Measured properties

By experiment, one obtains for AgI a formation enthalpy of -63.39 kJ/mol.
By experiment, one obtains for VI2 (298 K) a formation enthalpy of -251.5 kJ/mol.
By experiment, one obtains for SiO2 (α quartz, 298 K) a formation enthalpy of -910 kJ/mol.
By experiment, one obtains for Cd(NO3)2(H2O)4 (orthorhombic, 298 K) a formation enthalpy of -1649 kJ/mol.